[lab-measured] KCl: transition pressure = 1.9672 GPa
[lab-measured] Cs (to Cs-V, 300 K): transition pressure = 10 GPa
[lab-measured] P (to ph phase, 300 K): transition pressure = 140 GPa
[lab-measured] CsH (Pm-3m, CsCl type, to CrB type): transition pressure = 17.5 GPa
[lab-measured] Ca(OH)2 (portlandite, to amorphous, approximate): transition pressure = 12 GPa
[lab-measured] Bi (III, to Bi V, 298 K): transition pressure = 7.67 GPa
[lab-measured] Yb (to cI2-W type (bcc), 298 K): transition pressure = 3.5 GPa
[lab-measured] MnO (Fm-3m, B1, under shock loading, to high-pressure phase, possibly B2): transition pressure = 90 GPa
[lab-measured] NaClO3 (between phases I and II, 443 K): transition pressure = 1.2749 GPa
[lab-measured] AgI (between modifications I and II, 369.3 K): transition pressure = 0.2942 GPa
[lab-measured] Nd (A3', to fcc): transition pressure = 3.8 GPa
[lab-measured] CsMnO4 (I, to II, 273 K): transition pressure = 1.5887 GPa
[lab-measured] C (film, hexalayer graphene, to h-diamane (sp3), exfoliated six-layer film, on compression, 298 K): transition pressure = 20.6 GPa
[lab-measured] CdTe (ZnS type, to NaCl or NiAs type (coordination 4 to 6)): transition pressure = 3.4 GPa
[lab-measured] BaH2 (PbCl2 type, to Ni2In type): transition pressure = 2.5 GPa
[lab-measured] Rb (to Rb-IV, 300 K): transition pressure = 16.7 GPa
[lab-measured] CuCl (F-43m, sphalerite, to tetragonal phase, 298 K): transition pressure = 4.46 GPa
[lab-measured] HfMo2O8 (cubic, to high-pressure phase): transition pressure = 0.7 GPa
[lab-measured] P (rhombohedral A7, to six-coordinated beta-Po (primitive cubic) structure): transition pressure = 10.2 GPa
[lab-measured] Ca3Al2Si3O12 (Ia-3d, grossular, to perovskite): transition pressure = 30.2 GPa
[lab-measured] InP (F-43m, zincblende, first-order structural transition): transition pressure = 10.8 GPa
[lab-measured] KCl (Fm-3m, B1, to B2, plastic wave stress extrapolated to infinite sample thickness, 426 K): transition pressure = 2.1 GPa
[lab-measured] Si (δ (orthorhombic), to ε, hcp Mg type): transition pressure = 43 GPa
[lab-measured] Fe2TiO4 (Fd-3m, cubic spinel, to tetragonal spinel, 298 K): transition pressure = 9 GPa
[lab-measured] CsClO4 (II, to III, 473 K): transition pressure = 2.5 GPa
[lab-measured] Fe (bcc, to hcp; average of hcp-in on loading and bcc-in on unloading, 298 K): transition pressure = 13.5 GPa
[lab-measured] Ce (mS4, to tI2): transition pressure = 12.2 GPa
[lab-measured] Se (Se-III, to bco Se-IV): transition pressure = 28 GPa
[lab-measured] AlAs (F-43m, zincblende, to NiAs structure, equilibrium): transition pressure = 7 GPa
[lab-measured] KNO2 (270.2 K): transition pressure = 0.49 GPa
[lab-measured] Al0.6CoCrFeNi (bcc, to orthorhombic, silicone oil or helium medium): transition pressure = 10.6 GPa
[lab-measured] Cs (Cs-III, to Cs-IV (8-coordinated)): transition pressure = 4.3 GPa